Experimental results

Q: What diffusion coefficient has been measured for Fe (Im-3m, α, zone-refined, for H, 973 K)?
A: 0.000245 cm²/s.

Q: What diffusion coefficient has been measured for Be (for Au, along c, 938 K)?
A: 1.5e-12 cm²/s.

Task: give the experimental result for AgMg (50.03 at.% Mg, for Mg, 822.8 K).
Answer: diffusion coefficient 5.16e-12 cm²/s

Task: give the experimental result for LaCoO3 (tracer diffusion, for O, 973 K).
Answer: diffusion coefficient 9.2e-13 cm²/s

Task: give the experimental result for Cu (interdiffusion, 15-20.7 at.% Al initially, for Al, 1123 K).
Answer: diffusion coefficient 2.2e-09 cm²/s

Q: What diffusion coefficient has been measured for Pd (low H content, for H, 673 K)?
A: 9.6e-05 cm²/s.

Q: What diffusion coefficient has been measured for Lu (at 90% of melting temperature, for C)?
A: 1.6e-06 cm²/s.

Q: What diffusion coefficient has been measured for La0.80Sr0.20CoO3 (tracer D*, 1 atm O2, for O, 1273 K)?
A: 9.01e-08 cm²/s.

Task: give the experimental result for Si (for Au, 1273 K).
Answer: diffusion coefficient 4e-07 cm²/s

Task: give the experimental result for Zn0.164Cd0.085Ag0.751 (fcc, main ternary interdiffusion coefficient, Ag solvent-fixed frame, for Cd, 873 K).
Answer: diffusion coefficient 5.5e-10 cm²/s

Task: give the experimental result for Ni (for O, 1323 K).
Answer: diffusion coefficient 7.8e-09 cm²/s

Task: give the experimental result for GdBaCo2O5 (layered double perovskite, oxygen tracer diffusion, oxygen content 5+delta, for O, 848 K).
Answer: diffusion coefficient 4.8e-10 cm²/s